Reported measurements

CsGaS2 (C2/c, RbFeS2 type, for Ga-S) | lab-measured | bond length 2.27 Å
CoSb2 (P21/c, arsenopyrite type, shorter, bonding metal-metal distance, for Co-Co, 298 K) | lab-measured | bond length 3.04 Å